According to lab measurements, Ca(NO3)2(H2O)4 (β, 298 K) has a density of 1.8 g/cm³.
In the laboratory, NiO (Fm-3m, bunsenite) shows a density of 6.7 g/cm³.
According to lab measurements, Y3Al5O12 (Ce-doped) has a density of 4.6 g/cm³.
According to lab measurements, CI4 has a density of 4.3 g/cm³.
In the laboratory, K (near STP) shows a density of 0.86 g/cm³.
According to lab measurements, LaCo5 has a density of 8 g/cm³.
According to lab measurements, Cu2MnSnSe4 (tetragonal, X-ray density) has a density of 5.4 g/cm³.
According to lab measurements, CoU2F10(H2O)8 (P21/c, monoclinic) has a density of 4.2 g/cm³.